Measured properties

[experimental] Ho (elastic, 0 K): Debye temperature = 190 K
[experimental] Ge (for T near half the Debye temperature, calorimetric): Debye temperature = 370 K
[experimental] Ga (fitted to heat capacity near half the Dulong-Petit value, calorimetric): Debye temperature = 240 K
[experimental] Al2O3 (elastic, 1800 K): Debye temperature = 924 K
[experimental] Tl (calorimetric): Debye temperature = 87 K
[experimental] Cd85.1Yb14.9 (icosahedral quasicrystal (Tsai-type), calorimetric): Debye temperature = 140 K
[experimental] Bi (Debye curve fitted where Cm = half of 3R, calorimetric): Debye temperature = 120 K
[experimental] Na (measured at about half the Debye temperature): Debye temperature = 158 K
[experimental] Rh (from low-temperature heat capacity, calorimetric): Debye temperature = 480 K
[experimental] V3Ir (Pm-3n, A15): Debye temperature = 445 K
[experimental] Cu (Debye curve fitted where Cm = half of 3R, calorimetric): Debye temperature = 315 K
[experimental] Dy (α', at 0 K, calorimetric): Debye temperature = 192 K
[experimental] Be (chosen to fit specific heat at 100-300 K, calorimetric, 100 to 300 K): Debye temperature = 980 K
[experimental] Cu2O (from Debye-Waller factor, using heavy-atom mass only, diffraction, 298 K): Debye temperature = 182 K
[experimental] Re (P63/mmc, hcp, elastic): Debye temperature = 421 K
[experimental] FeS2 (elastic): Debye temperature = 703 K
[experimental] SrF2 (diffraction): Debye temperature = 309 K
[experimental] Cu (fitted to heat capacity curve, calorimetric): Debye temperature = 315 K
[experimental] SmS (Fm-3m, cubic): Debye temperature = 247 K
[experimental] Nb (low-temperature value): Debye temperature = 275 K
[experimental] Ga (limit T to 0 K, calorimetric): Debye temperature = 325 K
[experimental] Ba6Dy2Al4O15 (ceramic, about 96% dense ceramic, elastic, 298 K): Debye temperature = 354 K
[experimental] Rh (Fm-3m, fcc, approximate, calorimetric): Debye temperature = 340 K
[experimental] B (fit where heat capacity is half the Dulong-Petit value, calorimetric): Debye temperature = 1250 K